Values from experiment

NdCl3(H2O)6 | measured | melting point 126 °C
Mg2Si | measured | melting point 1085 °C